| composition | unit cell, measured |
|---|---|
| Ba3Eu(PO4)3 (I-43d, powder, eulytite) | a = 10.466 Å |
| V2PC (211 MAX phase) | a = 3.08 Å, c = 10.91 Å |
| KAlSi2O6 (high leucite, high-temperature form) | a = 13.4 Å |
| LaCu9Mg2 (P63/mmc, TbCu9Mg2 type) | a = 5.073 Å |
| KGa11O17 (298 K) | a = 5.8 Å, c = 23.5 Å |
| Na0.44Bi0.44Ca0.12Ti0.88Hf0.12O3 (P4bm, ceramic, tetragonal perovskite P4bm, nominal composition, coexisting with R3c phase, 298 K) | a = 5.5 Å, c = 3.892 Å |
| K2SrTa2O7 (I4/mmm, Ruddlesden-Popper type) | a = 3.977 Å, c = 21.706 Å |
| PbTe (Fm-3m, halite, 300 K) | a = 6.452 Å |
| RbCoCrF6 (Fd-3m, RbNiCrF6 type) | a = 10.277 Å |
| FeTiO3 (R3c, LiNbO3-type, natural grains in shocked meteorite) | a = 5.124 Å, c = 13.733 Å |
| CaAl2Si2O8(H2O)2 (partheite) | a = 21.59 Å, b = 8.78 Å, c = 9.31 Å |
| FeBr2 (P-3m1, CdI2 type (C6)) | a = 3.75 Å, c = 6.18 Å |
| Ru2P (PbCl2 type) | a = 6.896 Å, b = 5.902 Å, c = 3.859 Å |
| Dy(Fe0.7Co0.3)2 (Fd-3m, C15 Laves, 300 K) | a = 7.301 Å |
| ZnO (P63mc, film, wurtzite, lightly Y-doped (0.1 wt% precursor), sol-gel, annealed at 800 C) | a = 3.245 Å, c = 5.19 Å |
| Fe4N | a = 3.795 Å |
| CeC2 (C11, face-centred tetragonal cell) | a = 5.48 Å, c = 6.48 Å |
| Li5TiP3 (cubic, disordered fluorite-related) | a = 5.96 Å |
| CaF2 (Fm-3m, powder, CaF2 type, 304 K) | a = 5.465 Å |
| Co2ScAl (Fm-3m, L2_1) | a = 5.96 Å |
| EuOF (PbCl2 type, metastable, made at high pressure) | a = 3.76 Å, b = 6.16 Å, c = 6.81 Å |
| MnI2 (P-3m1, CdI2 type) | a = 4.17 Å |
| PrFeSi2 (TbFeSi2 type) | a = 4.103 Å, b = 17.04 Å, c = 4.016 Å |
| Ca2LaRuO6 (powder, triclinic distorted perovskite) | a = 5.618 Å, b = 5.835 Å, c = 8.067 Å |
| LuFeZnO4 (R-3m, (1,1)-type) | a = 3.411 Å |
| ZrAu2 (I4/mmm, MoSi2 type) | a = 3.544 Å, c = 8.732 Å |
| VSi2 (hexagonal) | a = 4.571 Å |
| CoFe2O4 (Fd-3m, ceramic, spinel) | a = 8.394 Å |
| Sm2Ru2O7 (Fd-3m, pyrochlore) | a = 10.28 Å |
| TmBa2Cu3O6.65 (orthorhombic, as prepared under 1 atm O2) | a = 3.81 Å, b = 3.882 Å, c = 11.656 Å |
| Nb0.756Al0.244 (Pm-3n, A15, Al content inferred from lattice parameter) | a = 5.182 Å |
| ErFe4B (P6/mmm, CeCo4B type, 298 K) | c = 7.002 Å |